Reported measurements

compound, source, unit cell
"KNH2 (Fm-3m, cubic)", lab-measured, a = 6.123 Å
CdGa3PrS7 (tetragonal), lab-measured, "a = 9.37 Å, c = 6.17 Å"